Measured properties

[experimental] GaN (P63mc, wurtzite): bulk modulus = 187 GPa
[experimental] Mg (298 K): bulk modulus = 33.24 GPa
[experimental] Re (Reuss value from single-crystal elastic constants, 573 K): bulk modulus = 359.9 GPa
[experimental] Fe (P63/mmc, ε (hcp), Vinet fit to compression data to 304 GPa, extrapolated to zero pressure): bulk modulus = 160.2 GPa